- FeTiO3 (ilmenite, Fe3+, relative to Fe foil, for Fe): isomer shift (measured) 0.35 mm/s
- Mg0.676Fe0.521Al1.773Ti0.018O4 (Fd-3m, spinel, vs room-temperature alpha-iron; Fe3+, smaller-area doublet, for Fe, 295 K): isomer shift (measured) 0.29 mm/s
- EuF2 (relative to EuF3, for Eu, 300 K): isomer shift (measured) -15 mm/s
- Fe4(OH)8Cl (green rust GR1, Fe(II) doublet D2, vs alpha-Fe at ambient, for Fe, 78 K): isomer shift (measured) 1.25 mm/s